Take the energy gap of AgGaSiSe₄ to be around 2.63 eV. The energy gap in Ag₆HgSiSe₆ amounts to 1.0 eV.